Experimental results

Mn2O3 (Mn2O3 type, 298 K) was studied experimentally, and its formation enthalpy equals -232.1 kcal/mol. As measured, Mg3Si4O10(OH)2 (talc, 298 K) is found to have a formation enthalpy of -1412.9 kcal/mol. WSi2 (298 K) was studied experimentally, and its formation enthalpy equals -22 kcal/mol. As measured, NbB2 (298 K) is found to have a formation enthalpy of -59 kcal/mol. Al6Si2O13 (mullite, 298 K) was studied experimentally, and its formation enthalpy equals -1629.8 kcal/mol. FeSe (amorphous) was studied experimentally, and its formation enthalpy equals -15.2 kcal/mol. As measured, Pd(OH)4 (precipitated, 298 K) is found to have a formation enthalpy of -156 kcal/mol. As measured, AlCl3(H2O)6 (298 K) is found to have a formation enthalpy of -643.7 kcal/mol. As measured, SbSI is found to have a formation enthalpy of -25.4 kcal/mol. As measured, TiCl3 (298 K) is found to have a formation enthalpy of -172.4 kcal/mol. As measured, Ce3S4 (298 K) is found to have a formation enthalpy of -421 kcal/mol. SnO (from crystalline Sn) was studied experimentally, and its formation enthalpy equals -66.8 kcal/mol. NiS (298 K) was studied experimentally, and its formation enthalpy equals -20.4 kcal/mol. As measured, AgF2 (298 K) is found to have a formation enthalpy of -86 kcal/mol. As measured, NiF2 (P42/mnm, rutile) is found to have a formation enthalpy of -159.5 kcal/mol. As measured, LiClO4(H2O)3 (298 K) is found to have a formation enthalpy of -310.22 kcal/mol.